[measured] V2O5: electronic permittivity = 4
[measured] GaSb (F-43m, zincblende): electronic permittivity = 14
[measured] CuI (F-43m, zincblende): electronic permittivity = 4.84
[measured] CaWO4 (in the basal plane): electronic permittivity = 3.4
[measured] CsCl (Pm-3m, CsCl type): electronic permittivity = 2.67
[measured] Si (Fd-3m, diamond): electronic permittivity = 12
[measured] CaSO4(H2O)2 (gypsum, at optical frequencies, along a): electronic permittivity = 2.31
[measured] InSb (low-frequency limit of interband (electronic) response): electronic permittivity = 15.5